Experimental results

Ti (fiber or wire) | measured | Young's modulus 115 GPa
BaTiO3 (ceramic, poled piezoelectric ceramic) | measured | Young's modulus 92 GPa
Co (fcc, derived from single-crystal elastic constants, along [100]) | measured | Young's modulus 114 GPa
Cu (fcc) | measured | Young's modulus 110 GPa
ZnS (grade ZnS(s)) | measured | Young's modulus 74 GPa
TiO2 (polycrystal, tetragonal, 293 K) | measured | Young's modulus 287 GPa
Fe0.938Si0.062 (3.2% Si by weight, along [111]) | measured | Young's modulus 283 GPa
Al2O3 (fibre, tensile modulus) | measured | Young's modulus 323 GPa
Ni (thick substrate, 298 K) | measured | Young's modulus 181 GPa
Si3N4 (ceramic, β, sintered, acicular grains in fine-grained matrix) | measured | Young's modulus 295 GPa
C (graphite, along c, 298 K) | measured | Young's modulus 36 GPa
Cu (film, 500 nm electroplated, unaged, annealed 200 C then 250 C) | measured | Young's modulus 141 GPa
SiC (ceramic, alpha, sintered, >98 wt% SiC, bulk density 3.14-3.18 g/cm3, 298 K) | measured | Young's modulus 406 GPa
Si (melt-infiltrated phase in SiC/SiC composite matrix) | measured | Young's modulus 165 GPa
Fe (polycrystal, α) | measured | Young's modulus 206 GPa
CrN (cubic, 298 K) | measured | Young's modulus 450 GPa
Si5.8Al0.2O0.2N7.8 (ceramic, β-sialon, sintered with Y2O3 additive, about 98% dense, 298 K) | measured | Young's modulus 314 GPa
Ta2N (film, vacuum annealed at 600 C, on sapphire) | measured | Young's modulus 400 GPa
SiC (ceramic, beta, sintered, about 93% dense) | measured | Young's modulus 372 GPa
SiC (ceramic, hot-pressed armor-grade) | measured | Young's modulus 452 GPa
SnSe (Pnma, α) | measured | Young's modulus 39 GPa
Fe (298 K) | measured | Young's modulus 197 GPa
SiC (VLS whisker, along whisker axis, 298 K) | measured | Young's modulus 580 GPa
B4C (ceramic, hot pressed) | measured | Young's modulus 450 GPa